Values from experiment

Researchers measured Se (amorphous, glass, relative to gray hexagonal Se) and found that its formation enthalpy is 1.05 kcal/mol.
Researchers measured Nd(NO3)3 (298 K) and found that its formation enthalpy is -294.2 kcal/mol.
Researchers measured SrCO3 (298 K) and found that its formation enthalpy is -291.9 kcal/mol.
When NbBr5 is measured, the formation enthalpy is -133.9 kcal/mol.
When Sb (amorphous, IV explosive, 298 K) is measured, the formation enthalpy is 2.54 kcal/mol.
Researchers measured RuSe2 (298 K) and found that its formation enthalpy is -38.6 kcal/mol.
When CaFe2O4 (298 K) is measured, the formation enthalpy is -363.47 kcal/mol.
When SrSiO3 is measured, the formation enthalpy is -390.6 kcal/mol.
Researchers measured SrH2 (orthorhombic, C29 type) and found that its formation enthalpy is -42.3 kcal/mol.
Researchers measured Al4C3 (298 K) and found that its formation enthalpy is -46.7 kcal/mol.
When CrCl2(H2O)3 (298 K) is measured, the formation enthalpy is -309 kcal/mol.
Researchers measured As4O6 (octahedral, 298 K) and found that its formation enthalpy is -314 kcal/mol.
When Cd3As2 (298 K) is measured, the formation enthalpy is -10 kcal/mol.
Researchers measured Zr5Si3 (298 K) and found that its formation enthalpy is -138 kcal/mol.
Researchers measured Fe2SiO4 (Fd-3m, spinel, 298 K) and found that its formation enthalpy is -350 kcal/mol.
Researchers measured CdO (291 K) and found that its formation enthalpy is -65.2 kcal/mol.
Researchers measured GdCl3(H2O)6 (298 K) and found that its formation enthalpy is -684.24 kcal/mol.
When Al2S3 (298 K) is measured, the formation enthalpy is -172.9 kcal/mol.
When Mn(HSO4)2 (P21/c, 298 K) is measured, the formation enthalpy is -458 kcal/mol.
Researchers measured Nd2(SO4)3 and found that its formation enthalpy is -928.2 kcal/mol.
Researchers measured UAl2 (298 K) and found that its formation enthalpy is -22.2 kcal/mol.
Researchers measured BaS and found that its formation enthalpy is -111 kcal/mol.
Researchers measured NaPO3 (298 K) and found that its formation enthalpy is -288.6 kcal/mol.
Researchers measured TaSi2 (298 K) and found that its formation enthalpy is -27.9 kcal/mol.